With a forbidden gap of 8.8 eV, magnesium metasilicate is an insulator.

It takes 2.0 eV to lift an electron across the forbidden gap of magnesium cobalt hydride.

LaMgZn2 has a forbidden gap of 0 eV. It is a metal.

Li2Mg2Ge2S6 is known to have a forbidden gap of 3.18 eV.